- Si (in (100) plane, along [011]): Poisson's ratio (measured) 0.064
- Ti2AlC (MAX phase, hexagonal): Poisson's ratio (measured) 0.17
- SiO2 (quartz, isotropic average): Poisson's ratio (measured) 0.077
- Ni (293 K): Poisson's ratio (measured) 0.31
- Al (polycrystal, Hill average of single-crystal elastic constants, 293.2 K): Poisson's ratio (measured) 0.36
- Ni (single crystal or bulk): Poisson's ratio (measured) 0.31
- TeO2 (amorphous, 298 K): Poisson's ratio (measured) 0.23
- Cu (polycrystal): Poisson's ratio (measured) 0.34
- Au: Poisson's ratio (measured) 0.42
- Al2O3 (ceramic, 99% alumina substrate): Poisson's ratio (measured) 0.2
- Au (polycrystal, 99.99% pure, wrought, annealed): Poisson's ratio (measured) 0.42
- Pd (polycrystal, 298 K): Poisson's ratio (measured) 0.39
- Rh (Fm-3m, polycrystal, fcc, derived from measured elastic moduli): Poisson's ratio (measured) 0.26
- InP (polycrystal): Poisson's ratio (measured) 0.29
- Si3N4 (ceramic, hot isostatically pressed): Poisson's ratio (measured) 0.28
- Al70.4Pd21.2Mn8.4 (quasicrystal): Poisson's ratio (measured) 0.26
- Pt (Fm-3m, fcc, annealed, 298 K): Poisson's ratio (measured) 0.4
- WC (hexagonal): Poisson's ratio (measured) 0.19
- Si3N4 (P31c, α): Poisson's ratio (measured) 0.26
- Al2O3 (-S13/S11, stress along a, strain along c, along a, 298 K): Poisson's ratio (measured) 0.15
- SiO2 (amorphous, silica glass, 823 K): Poisson's ratio (measured) 0.19
- NiTi (Nitinol 55, 55 wt% Ni, 296 K): Poisson's ratio (measured) 0.33
- B4C (ceramic, hot pressed, typical value): Poisson's ratio (measured) 0.17
- C (diamond, isotropic-solid value): Poisson's ratio (measured) 0.068